Laboratory data

According to lab measurements, Fe3Ge (P63/mmc, hexagonal D0_19 (ε), for Fe) has an effective paramagnetic moment of 3.6 μB.
According to lab measurements, HoAu (Pm-3m, CsCl type, for Ho) has an effective paramagnetic moment of 10 μB.
In the laboratory, Bi10Co16O38 (I23, powder, gamma-Bi2O3 type, for Co) shows an effective paramagnetic moment of 4.5 μB.
In the laboratory, Nd2(SO4)3(H2O)8 (for Nd) shows an effective paramagnetic moment of 3.6 μB.
In the laboratory, CePt2Si2 (for Ce) shows an effective paramagnetic moment of 2.4 μB.
According to lab measurements, La2NiO4 (for Ni, 100 to 300 K) has an effective paramagnetic moment of 3.5 μB.
According to lab measurements, Tb (hcp, for Tb) has an effective paramagnetic moment of 9.8 μB.
According to lab measurements, K2Co(NCS)4(H2O)4 (for Co) has an effective paramagnetic moment of 4.4 μB.
According to lab measurements, HoFe2Al10 (Curie behaviour above 50 K, for Ho) has an effective paramagnetic moment of 11 μB.
According to lab measurements, K2MoOCl5 (for Mo) has an effective paramagnetic moment of 1.7 μB.
In the laboratory, Cs2CuCl4 (for Cu, 90 K) shows an effective paramagnetic moment of 2 μB.
In the laboratory, GdC82 (powder, endohedral metallofullerene Gd@C82, Curie-Weiss above 40 K, per Gd@C82 unit, for Gd) shows an effective paramagnetic moment of 6.7 μB.
In the laboratory, VO (Fm-3m, rock-salt, from room-temperature susceptibility, for V, 288 K) shows an effective paramagnetic moment of 2.8 μB.
According to lab measurements, CaFeO3 (perovskite, for Fe) has an effective paramagnetic moment of 5.6 μB.
According to lab measurements, Nd2S3 (α, for Nd) has an effective paramagnetic moment of 3.4 μB.
According to lab measurements, U0.5Th0.5Al3 (Curie-Weiss fit above 100 K, for U) has an effective paramagnetic moment of 3 μB.